{"formula": "NaCl (direct)", "source": "experimental", "band gap [eV]": 8.7}
{"formula": "Se (amorphous, film)", "source": "experimental", "band gap [eV]": 2.2}
{"formula": "HfO2 (film, ALD film about 20 nm thick, O 1s energy-loss onset)", "source": "experimental", "band gap [eV]": 5.25}
{"formula": "Ga2O3 (R-3c, film, α, corundum, approximate value)", "source": "experimental", "band gap [eV]": 5.3}